Reported measurements

Researchers measured ZnSiP2 (I-42d, chalcopyrite, pseudodirect, lowest gap, up to 56 kbar, optical absorption under pressure, 300 K) and found that its pressure slope of the gap is -20.5 meV/GPa.
When GaAs0.88Sb0.12 is measured, the pressure slope of the gap is 95 meV/GPa.
Researchers measured GaAs (film, direct gap, linear coefficient, buffer layer, photoluminescence, 77 K) and found that its pressure slope of the gap is 105 meV/GPa.
Researchers measured TlInSe1.7S0.3 (I4/mcm, TlSe type, indirect gap, optical absorption) and found that its pressure slope of the gap is -137 meV/GPa.
When CdTe (direct, conduction minimum at Gamma) is measured, the pressure slope of the gap is 80 meV/GPa.
When Hg0.82Cd0.18Te (signed Gamma6-Gamma8 gap E0) is measured, the pressure slope of the gap is 84 meV/GPa.
When ZnS is measured, the pressure slope of the gap is 64 meV/GPa.
Researchers measured Al0.3Ga0.7As (film, direct gap at Gamma, low temperature, photoluminescence) and found that its pressure slope of the gap is 99 meV/GPa.
Researchers measured GaAs (direct, 300 K) and found that its pressure slope of the gap is 126 meV/GPa.
Researchers measured FeI2 (charge-transfer gap, linear fit under pressure, near-IR absorption edge, 298 K) and found that its pressure slope of the gap is -90 meV/GPa.
Researchers measured Te (direct, from exponential fit to pressure dependence, photoconductivity) and found that its pressure slope of the gap is -201 meV/GPa.
When SiC (F-43m, 3C, indirect gap, linear coefficient, optical absorption) is measured, the pressure slope of the gap is -3.4 meV/GPa.